Values from experiment

## BaF2 (Fm-3m, fluorite, 300 K)
Measured results
elastic constant C12: 40.02 GPa

## Fe (α)
Measured results
elastic constant C12: 124 GPa

## Zr (hexagonal, 298 K)
Measured results
elastic constant C12: 72.8 GPa

## CdTe (cubic, 77 K)
Measured results
elastic constant C12: 38.3 GPa

## Bi (trigonal, 298 K)
Measured results
elastic constant C12: 23.1 GPa

## Te (trigonal, 298 K)
Measured results
elastic constant C12: 8.45 GPa

## Cu (Fm-3m, fcc)
Measured results
elastic constant C12: 122.1 GPa

## ZnS (hexagonal, 298 K)
Measured results
elastic constant C12: 69.2 GPa

## SiO2 (quartz, 298 K)
Measured results
elastic constant C12: 6.97 GPa

## Pt (300 K)
Measured results
elastic constant C12: 250.7 GPa

## Au (Fm-3m, fcc, 300 K)
Measured results
elastic constant C12: 163.1 GPa

## RbCl (Fm-3m, rock salt)
Measured results
elastic constant C12: 6.1 GPa

## CdTe (298 K)
Measured results
elastic constant C12: 36.8 GPa

## Cu0.551Zn0.449 (β, adiabatic, 298 K)
Measured results
elastic constant C12: 102.3 GPa

## GaAs
Measured results
elastic constant C12: 52.7 GPa

## ZrSiO4 (I41/amd, zircon, set iii of three)
Measured results
elastic constant C12: 70.3 GPa

## Mn1.62Fe1.38Al2Si3O12 (garnet, 298 K)
Measured results
elastic constant C12: 112.3 GPa

## KCl0.422Br0.578 (298 K)
Measured results
elastic constant C12: 6.32 GPa

## Ni2MnGa (Fm-3m, L2_1)
Measured results
elastic constant C12: 143 GPa

## NaF (295 K)
Measured results
elastic constant C12: 24.3 GPa

## MgCu2 (Fd-3m)
Measured results
elastic constant C12: 71.7 GPa

## Nb (Im-3m, bcc)
Measured results
elastic constant C12: 139 GPa

## Ca10(PO4)6F2 (fluorapatite, 298 K)
Measured results
elastic constant C12: 46 GPa

## Al (low-temperature measurement)
Measured results
elastic constant C12: 61.92 GPa